{"formula": "Nd (α, dhcp)", "source": "experimental", "shear modulus [GPa]": 16.3}
{"formula": "Cu0.7Zn0.3", "source": "experimental", "shear modulus [GPa]": 37}
{"formula": "La (300 K)", "source": "experimental", "shear modulus [GPa]": 14.3}
{"formula": "Co", "source": "experimental", "shear modulus [GPa]": 76.5}
{"formula": "Mg2SiO4 (Pnma, forsterite (olivine), aggregate average from single-crystal data)", "source": "experimental", "shear modulus [GPa]": 81.6}
{"formula": "SiO2 (amorphous, fused silica)", "source": "experimental", "shear modulus [GPa]": 30}
{"formula": "Sn (β)", "source": "experimental", "shear modulus [GPa]": 20.2}
{"formula": "Si3N4 (ceramic, sintered with Y2O3 sintering aid, 298 K)", "source": "experimental", "shear modulus [GPa]": 112}
{"formula": "AgGaS2", "source": "experimental", "shear modulus [GPa]": 19}
{"formula": "Ni (single-crystal shear modulus on the glide plane)", "source": "experimental", "shear modulus [GPa]": 63}
{"formula": "Si3N4 (ceramic, average over several tests)", "source": "experimental", "shear modulus [GPa]": 123}
{"formula": "Cu (Fm-3m, fcc, Hill average from measured single-crystal constants, 298 K)", "source": "experimental", "shear modulus [GPa]": 47.1}
{"formula": "Pd77.5Cu6Si16.5 (amorphous, 298 K)", "source": "experimental", "shear modulus [GPa]": 32.9}
{"formula": "KTaO3", "source": "experimental", "shear modulus [GPa]": 124}
{"formula": "KCl (geometric mean [C44(C11-C12)/2]^1/2 from single-crystal stiffnesses)", "source": "experimental", "shear modulus [GPa]": 9.9}
{"formula": "BeO (bromellite, 298 K)", "source": "experimental", "shear modulus [GPa]": 162}
{"formula": "Ni79P21 (amorphous, 373 K)", "source": "experimental", "shear modulus [GPa]": 39}
{"formula": "KAlSi3O8 (microcline, isotropic aggregate, 298 K)", "source": "experimental", "shear modulus [GPa]": 28.1}
{"formula": "V (Im-3m, bcc)", "source": "experimental", "shear modulus [GPa]": 46.8}
{"formula": "Al2O3 (ceramic, 99.5% alumina, sintered, not fully dense)", "source": "experimental", "shear modulus [GPa]": 152}
{"formula": "Pu (polycrystal, α, extrapolated to X-ray density, 303 K)", "source": "experimental", "shear modulus [GPa]": 43.4}
{"formula": "CaO (lime, Hill average from single-crystal moduli, 298 K)", "source": "experimental", "shear modulus [GPa]": 81.2}
{"formula": "MgAl2O4 (Fd-3m, ceramic, spinel, typical, dense ceramic)", "source": "experimental", "shear modulus [GPa]": 100}
{"formula": "PbMoO4 (wulfenite, isotropic average, 298 K)", "source": "experimental", "shear modulus [GPa]": 24.5}
{"formula": "Cr (isotropic-solid value)", "source": "experimental", "shear modulus [GPa]": 121}
{"formula": "Au (polycrystal, random orientation)", "source": "experimental", "shear modulus [GPa]": 27.46}
{"formula": "SiO2 (quartz, effective shear modulus of the quartz crystal microbalance plate, not an isotropic average)", "source": "experimental", "shear modulus [GPa]": 29.47}
{"formula": "SiO2 (amorphous, fused silica, fibre, zero strain)", "source": "experimental", "shear modulus [GPa]": 31.5}
{"formula": "SiO2 (amorphous, 296 K)", "source": "experimental", "shear modulus [GPa]": 31.4}
{"formula": "HfB2 (ceramic)", "source": "experimental", "shear modulus [GPa]": 223}
{"formula": "FeS2 (pyrite, isotropic polycrystalline average)", "source": "experimental", "shear modulus [GPa]": 132.5}
{"formula": "AgBr", "source": "experimental", "shear modulus [GPa]": 8.8}